{"formula": "Ho2O2SO4 (powder)", "source": "experimental", "Curie-Weiss temperature [K]": -7.9}
{"formula": "EuCd2Sb2", "source": "experimental", "Curie-Weiss temperature [K]": 3}
{"formula": "FeCl3 (powder)", "source": "experimental", "Curie-Weiss temperature [K]": -14}
{"formula": "RbMg0.35Mn0.65Cl3", "source": "experimental", "Curie-Weiss temperature [K]": -120}
{"formula": "La0.9174Gd0.0826Al2 (Fd-3m, cubic Laves phase)", "source": "experimental", "Curie-Weiss temperature [K]": 5.5}
{"formula": "EuCd2", "source": "experimental", "Curie-Weiss temperature [K]": 50}
{"formula": "Fe0.5Co0.5Ti", "source": "experimental", "Curie-Weiss temperature [K]": 56}
{"formula": "Li2FeSiO4 (Pmn21)", "source": "experimental", "Curie-Weiss temperature [K]": -93.5}
{"formula": "CrCl3 (Curie-Weiss fit above about 100 K)", "source": "experimental", "Curie-Weiss temperature [K]": 31}
{"formula": "FeNbO4 (monoclinic, fit above 60 K, minor α-Fe2O3 impurity)", "source": "experimental", "Curie-Weiss temperature [K]": -122}
{"formula": "Ba0.5La0.5Mn0.5Ti0.5O3 (cubic perovskite)", "source": "experimental", "Curie-Weiss temperature [K]": 125}
{"formula": "YbAgCu4 (approximate)", "source": "experimental", "Curie-Weiss temperature [K]": -16}
{"formula": "MnSe2", "source": "experimental", "Curie-Weiss temperature [K]": -483}
{"formula": "TbNiGe (Pnma, TiNiSi type)", "source": "experimental", "Curie-Weiss temperature [K]": 4.1}
{"formula": "UAsTe (I4/mmm, UGeTe type)", "source": "experimental", "Curie-Weiss temperature [K]": -95}
{"formula": "GdAl2", "source": "experimental", "Curie-Weiss temperature [K]": 171.5}
{"formula": "Yb0.9Co4Sb10.2Sn1.8 (Im-3, filled skutterudite, low-temperature fit)", "source": "experimental", "Curie-Weiss temperature [K]": 4.7}
{"formula": "MgV2O4", "source": "experimental", "Curie-Weiss temperature [K]": -750}
{"formula": "Co2AlO4 (Fd-3m, spinel, Co2+Co3+AlO4)", "source": "experimental", "Curie-Weiss temperature [K]": -30}
{"formula": "MnF2 (body-centred tetragonal Mn lattice)", "source": "experimental", "Curie-Weiss temperature [K]": -82}
{"formula": "NiPS3", "source": "experimental", "Curie-Weiss temperature [K]": -712}
{"formula": "EuO (Fm-3m, NaCl type)", "source": "experimental", "Curie-Weiss temperature [K]": 76}
{"formula": "Gd2Cl2C2", "source": "experimental", "Curie-Weiss temperature [K]": -21}
{"formula": "PrNi2As2 (HT)", "source": "experimental", "Curie-Weiss temperature [K]": 8}
{"formula": "Ce5Si3", "source": "experimental", "Curie-Weiss temperature [K]": -50}
{"formula": "Co0.75Zn0.25Al2O4 (Fd-3m, spinel)", "source": "experimental", "Curie-Weiss temperature [K]": -14}
{"formula": "MnSe (Fm-3m, α, B1)", "source": "experimental", "Curie-Weiss temperature [K]": -373}
{"formula": "La1.85Sr0.15Cu0.9775Ga0.0225O4 (low-temperature Curie-Weiss fit with constant term, within 1 K)", "source": "experimental", "Curie-Weiss temperature [K]": 0}
{"formula": "MnCl2(H2O)2 (C2/m, monoclinic)", "source": "experimental", "Curie-Weiss temperature [K]": -7.5}
{"formula": "Fe0.12Au0.88 (approximate, spin-glass alloy)", "source": "experimental", "Curie-Weiss temperature [K]": 12}
{"formula": "NdNi2Ge2", "source": "experimental", "Curie-Weiss temperature [K]": -10}
{"formula": "MgV2O4 (Fd-3m, spinel)", "source": "experimental", "Curie-Weiss temperature [K]": -600}